Reported measurements

Experiment gives La2.25Ba3.75Cu6O14 (onset, approximate) a superconducting temperature of 85 K. Experiment gives NdMo6Se8 (Chevrel) a superconducting temperature of 8.4 K. Experiments find that La1.85Ba0.15CuO4 (I4/mmm, ceramic, K2NiF4 type, resistive onset; zero resistance at 22 K) has a superconducting temperature of 32 K. Experiments find that Cu0.7Mo3Se4 (upper end of transition, lower end 5.44 K) has a superconducting temperature of 5.9 K. Experiment gives TaNb2HfZrTi (polycrystal, spark plasma sintered, minor Fe impurity phase, at 50 Oe) a superconducting temperature of 7.6 K. Experiments find that Tl2Ba2Ca2Cu3O10 (I4/mmm, Tl2223, oxygen content 10-δ) has a superconducting temperature of 125 K. Experiments find that La1.4Sr0.6Ca0.6Y0.4Cu2O6 (I4/mmm, ceramic, 326 structure, tetragonal, onset, nominal composition, O2-HIP annealed) has a superconducting temperature of 42 K. Experiments find that Nb (bulk) has a superconducting temperature of 9.46 K. Experiments find that YBa2Cu3O7 (oxygen deficiency y about 0) has a superconducting temperature of 92 K. Experiment gives Ti0.85Nb0.15 (nominal composition) a superconducting temperature of 6 K. Experiment gives Ga0.1NbSe2 (Ga-intercalated NbSe2) a superconducting temperature of 2.7 K. Experiments find that Tl has a superconducting temperature of 2.392 K. Experiments find that Ti70V30 (β (bcc)) has a superconducting temperature of 6.2 K. Experiment gives B4HoRh4 (B4LuRh4 type (oC108)) a superconducting temperature of 1.4 K. Experiment gives HgBa2CaCu2O6 (P4/mmm, HBCCO-1212, nearly single phase, high pressure synthesis) a superconducting temperature of 120 K. Experiments find that HfMo2 (hP24 (Ni2Mn type)) has a superconducting temperature of 0.05 K.